As measured, Pt (polycrystal, annealed, commercial purity) is found to have a bulk modulus of 280 GPa.
As measured, LiBr (Fm-3m, rock salt, adiabatic, from single-crystal elastic constants, 295 K) is found to have a bulk modulus of 25.5 GPa.
As measured, Ge is found to have a bulk modulus of 71.3 GPa.
As measured, NaAlSi3O8 (P-1, low albite) is found to have a bulk modulus of 55 GPa.
As measured, Nd is found to have a bulk modulus of 32.6 GPa.
As measured, Mg0.9865In0.0135 (hexagonal, derived from measured stiffnesses, Voigt and Reuss averages equal, 78 K) is found to have a bulk modulus of 37.1 GPa.
MgSiO3 (perovskite, 300 K) was studied experimentally, and its bulk modulus equals 266 GPa.
As measured, Ca3Al2(SiO4)3 (Ia-3d, grossular garnet, isothermal, 300 K) is found to have a bulk modulus of 166.6 GPa.